Experiments find that Pr2(SeO3)3(H2SeO3) (298.15 K) has a formation enthalpy of -3340 kJ/mol.

Experiment gives CrCl2 (298 K) a formation enthalpy of -395 kJ/mol.

Experiment gives UO2(OH)2(H2O) (orthorhombic, 298 K) a formation enthalpy of -1830 kJ/mol.

Experiment gives Sb4O6 (298 K) a formation enthalpy of -1410 kJ/mol.

Experiments find that Ca2MgSi2O7 (P-421m, akermanite, 298 K) has a formation enthalpy of -3860 kJ/mol.

Experiment gives LiClO4 (orthorhombic, 298 K) a formation enthalpy of -384 kJ/mol.

Experiments find that Al2Si2O5(OH)4 (kaolinite, 298 K) has a formation enthalpy of -4100 kJ/mol.

Experiments find that MgSiO3 (enstatite, 298.15 K) has a formation enthalpy of -1550 kJ/mol.

Experiment gives MnO2 (298 K) a formation enthalpy of -522 kJ/mol.

Experiments find that (BiO)2SeO3 (determinations scatter widely, none recommended, 298.15 K) has a formation enthalpy of -959 kJ/mol.

Experiment gives AgCl (Fm-3m, NaCl type) a formation enthalpy of -126 kJ/mol.

Experiments find that MgF2 (P42/mnm, sellaite, 298 K) has a formation enthalpy of -1120 kJ/mol.